{"formula": "Gd2O3 (film, with Si)", "source": "measured", "size of the valence band offset [eV]": 2}
{"formula": "GaP (with Ge, Ge's edge is higher)", "source": "measured", "size of the valence band offset [eV]": 0.96}
{"formula": "ZnTe (amorphous Si on cleaved ZnTe, with Si)", "source": "measured", "size of the valence band offset [eV]": 0.85}
{"formula": "GaAs (no Si interlayer or delta-doping, with AlAs, GaAs's edge is higher)", "source": "measured", "size of the valence band offset [eV]": 0.44}
{"formula": "CuInS2 (with CdS)", "source": "measured", "size of the valence band offset [eV]": 0.6}
{"formula": "SrTiO3 (with SnO2, SrTiO3's edge is higher)", "source": "measured", "size of the valence band offset [eV]": 0.85}
{"formula": "Ge ((100) face, pseudomorphic, strained Si on Ge substrate; derived using calculated deformation potentials, with Si, Ge's edge is higher)", "source": "measured", "size of the valence band offset [eV]": 0.17}
{"formula": "Al0.22Ga0.78As (with GaAs)", "source": "measured", "size of the valence band offset [eV]": 0.113}
{"formula": "GaAs ((001) face, with AlAs, GaAs's edge is higher)", "source": "measured", "size of the valence band offset [eV]": 0.56}
{"formula": "GaAs (with Ge, Ge's edge is higher, 300 K)", "source": "measured", "size of the valence band offset [eV]": 0.49}
{"formula": "AlSb (with GaSb)", "source": "measured", "size of the valence band offset [eV]": 0.4}
{"formula": "CdSe (with Ge)", "source": "measured", "size of the valence band offset [eV]": 1.3}
{"formula": "Ga2O3 (amorphous, amorphous Ga2O3 with 6H-SiC, by PVD, with SiC, SiC's edge is higher)", "source": "measured", "size of the valence band offset [eV]": 2.8}
{"formula": "Ge (with GaAs, 298 K)", "source": "measured", "size of the valence band offset [eV]": 0.55}
{"formula": "GaAs (with AlAs)", "source": "measured", "size of the valence band offset [eV]": 0.63}
{"formula": "Ge ((110) face, Ge grown on AlAs, with AlAs, Ge's edge is higher)", "source": "measured", "size of the valence band offset [eV]": 1.04}
{"formula": "HfO2 (film, ALD oxide, InGaAs strained on GaAs, with In0.25Ga0.75As, In0.25Ga0.75As's edge is higher)", "source": "measured", "size of the valence band offset [eV]": 2.74}
{"formula": "Ge (film, (100) face, Ge on GaAs (100)Ga c(8x2), 22 A Ge, with GaAs, Ge's edge is higher)", "source": "measured", "size of the valence band offset [eV]": 0.55}
{"formula": "Ge (n-Ge on p-Si heterojunction, with Si, 298 K)", "source": "measured", "size of the valence band offset [eV]": 0.21}
{"formula": "Si3N4 (amorphous, film, (001) face, face is that of the Si substrate, with Si)", "source": "measured", "size of the valence band offset [eV]": 1.95}
{"formula": "La2O3 (film, with Si, Si's edge is higher)", "source": "measured", "size of the valence band offset [eV]": 3}
{"formula": "GaAs (difference of averaged experimental offsets, with AlAs, GaAs's edge is higher)", "source": "measured", "size of the valence band offset [eV]": 0.53}
{"formula": "GaSb (averaged from measurements, with InAs, GaSb's edge is higher)", "source": "measured", "size of the valence band offset [eV]": 0.56}
{"formula": "InN (film, InN grown on AlN, strained overlayer, with AlN, InN's edge is higher)", "source": "measured", "size of the valence band offset [eV]": 1.71}